Laboratory data

Measurements on KFe2(PO4)2(OH)(H2O)2 (at 589 nm, leucophosphite, least principal value) yield a refractive index of 1.7.
Measurements on NH3OHAl(SO4)2(H2O)12 (at 656.3 nm, alum) yield a refractive index of 1.5.
Measurements on NiCO3(H2O)6 (at 589 nm, hellyerite, least principal value) yield a refractive index of 1.5.
By experiment, one obtains for Ca3Cr2(SiO4)3 (at 589 nm, garnet) a refractive index of 1.9.
Measurements on LiNbO3 (at 1200 nm, along c) yield a refractive index of 2.2.
Measurements on GaSb (at 5000 nm) yield a refractive index of 3.8.
Measurements on Al (film, at 578 nm, evaporated) yield a refractive index of 0.93.
Measurements on ZnGeP2 (at 10600 nm, along c, 293 K) yield a refractive index of 3.1.
Measurements on Na2H2P2O7 (at 589 nm, orthorhombic, greatest principal value) yield a refractive index of 1.5.
Measurements on Mg7Si8O22(OH)2 (Pnma, at 589 nm, anthophyllite, middle principal value) yield a refractive index of 1.6.
By experiment, one obtains for InP (at photon energy near the band gap, 300 K) a refractive index of 3.4.
By experiment, one obtains for Al2O3 (R-3c, at 110254 nm, sapphire, along c) a refractive index of 3.5.
By experiment, one obtains for Al2O3 (film, RF sputtered at 150 C, Al:O 0.68) a refractive index of 1.7.
By experiment, one obtains for Li1.9Al10.7O17 (R-3m, film, β''-Al2O3 type, single-crystal film, along c) a refractive index of 1.6.
By experiment, one obtains for SiC (at 589 nm, hexagonal (synthetic moissanite), along c) a refractive index of 2.7.
By experiment, one obtains for SrTiO3 (at 2000 nm, cubic) a refractive index of 2.3.
Measurements on ZnO (film, at 550 nm, reactive DC sputtered) yield a refractive index of 2.
By experiment, one obtains for ZnO (at 450 nm, hexagonal (6mm), in the basal plane) a refractive index of 2.1.
By experiment, one obtains for BaO2 (at 589 nm, greatest principal value) a refractive index of 1.9.
Measurements on ZnSe (at 476 nm) yield a refractive index of 2.7.
Measurements on SiO2 (film, at 2500 nm, indicative, varies with preparation) yield a refractive index of 1.4.
Measurements on K8CaSi10O25 (at 589 nm, hexagonal, in the basal plane) yield a refractive index of 1.6.
Measurements on Ni3(AsO4)2(H2O)8 (at 589 nm, annabergite, least principal value) yield a refractive index of 1.6.
Measurements on Fe2SiO4 (at 589 nm, fayalite, mineral) yield a refractive index of 1.9.
By experiment, one obtains for Li(N2H5)SO4 (at 590 nm, along a, 298 K) a refractive index of 1.5.
By experiment, one obtains for BaB2O4 (at 532 nm, α, along c) a refractive index of 1.6.
By experiment, one obtains for Tl2Mn(SO4)2(H2O)6 (at 486.1 nm, least principal value) a refractive index of 1.6.
Measurements on Na3Fe(SO4)3(H2O)3 (at 589 nm, middle principal value) yield a refractive index of 1.6.
By experiment, one obtains for Co3(PO4)2(H2O)8 (at 589 nm, least principal value) a refractive index of 1.6.
Measurements on Tl3AsS4 (at 1153 nm, along c) yield a refractive index of 2.6.
Measurements on K2S3O6 (at 589 nm, least principal value) yield a refractive index of 1.5.
Measurements on Ca2SiO4 (at 589 nm, β, greatest principal value) yield a refractive index of 1.7.